Values from experiment

composition & method & density [kg/m³] \\
\hline
Zn(CN)2 (298 K) & experiment & 1850 \\
Se (most common modification) & experiment & 4790 \\
Sn (at STP) & experiment & 7280 \\
Ce (cubic, 293 K) & experiment & 6770 \\
Cu (approximate, rounded value) & experiment & 9000 \\
CaBr2(H2O)6 (297 K) & experiment & 2194 \\
Sr(NO3)2 & experiment & 2980 \\
C (amorphous, film, a-C, dc magnetron sputtered at 100 W) & experiment & 1850 \\